- Co (β, for Co, 1465 to 1570 K): diffusion prefactor D0 (lab-measured) 0.17 cm²/s
- SiC (for B, 2123 to 2523 K): diffusion prefactor D0 (lab-measured) 160 cm²/s
- Ni (chemical diffusion, 0-9 at.% Mo, for Mo, 1273 to 1573 K): diffusion prefactor D0 (lab-measured) 0.853 cm²/s
- Ti (Im-3m, β, listed as inter-diffusion, for Al, 1193 to 1873 K): diffusion prefactor D0 (lab-measured) 0.114 cm²/s